- Co(NH3)6ZnCl5 (for Co-N): bond length (measured) 1.968 Å
- SeOF2(NbF5) (for Se-O): bond length (measured) 1.6 Å
- K2SrCu(NO2)6 (shortest bond of Jahn-Teller elongated octahedron, for Cu-N): bond length (measured) 2.029 Å
- Ba2YCu3O6 (P4/mmm, powder, tetragonal, Cu(1)-O(1), shortest Cu-O bond, for Cu-O): bond length (measured) 1.795 Å
- Zn5(OH)8(NO3)2(H2O)2 (C2/m, octahedral Zn(1)-OH, four bonds, for Zn-O): bond length (measured) 2.193 Å
- CeSF (P4/nmm, powder, E01 type, tetragonal, for Ce-S): bond length (measured) 3.02 Å
- AgCNO (R-3, trigonal, for C-N): bond length (measured) 1.12 Å
- H2O (ordinary ice, tridymite-like, short O-H distance, for O-H): bond length (measured) 1.01 Å
- TcCl4 (Pbca, longest, bridging Cl perpendicular to chain, for Tc-Cl): bond length (measured) 2.49 Å
- K2WO4 (for W-O): bond length (measured) 1.79 Å
- KHF2 (I4/mcm, KHF2 type, tetragonal, for K-F): bond length (measured) 2.77 Å
- PuFe2 (Fd-3m, Cu2Mg type, for Pu-Pu): bond length (measured) 3.114 Å